UO2(NO3)2(H2O)6 (orthorhombic, 298 K) | experimental | formation enthalpy -3177 kJ/mol
SeO2 (298 K) | experimental | formation enthalpy -225.4 kJ/mol
RbH (Fm-3m, B1, 298.15 K) | experimental | formation enthalpy -54.3 kJ/mol
Cs2ZnCl4 (298.2 K) | experimental | formation enthalpy -1340.5 kJ/mol
Fe4.60Ni4.54S8 (pentlandite, 298 K) | experimental | formation enthalpy -837.4 kJ/mol
Mn2SiO4 (tephroite, 298.15 K) | experimental | formation enthalpy -1731.5 kJ/mol
Hg(NO3)2(H2O)0.5 (298 K) | experimental | formation enthalpy -392.46 kJ/mol
SnO (298 K) | experimental | formation enthalpy -286.2 kJ/mol
FeCO3 (trigonal) | experimental | formation enthalpy -753 kJ/mol
HfC (298 K) | experimental | formation enthalpy -225.9 kJ/mol
LaOCl | experimental | formation enthalpy -1011 kJ/mol
CsHSO4 (orthorhombic, 298 K) | experimental | formation enthalpy -1145 kJ/mol
HgCl2 (orthorhombic) | experimental | formation enthalpy -224.3 kJ/mol
Al(NH4)(SO4)2 (hexagonal, 298.15 K) | experimental | formation enthalpy -2352 kJ/mol
FeOOH (α, goethite, 298 K) | experimental | formation enthalpy -559.3 kJ/mol
Al2O3 (rhombohedral, 298 K) | experimental | formation enthalpy -1675.7 kJ/mol